formula & method & piezoelectric coefficient d33 [pC/N] \\
\hline
K0.45Na0.45Li0.05Ag0.05Nb0.95Ta0.05O3 (ceramic, perovskite, 298 K) & experiment & 190 \\
Na0.5Bi2.5Nb1.95W0.05O9 (ceramic, bismuth layer-structured, W-doped, 298 K) & experiment & 22 \\
(Bi0.5Na0.5TiO3)0.93(BaTiO3)0.07 (0.16 wt% In2O3 added) & experiment & 205 \\
Bi0.365Pb0.635Sc0.365Ti0.635O3 & experiment & 700 \\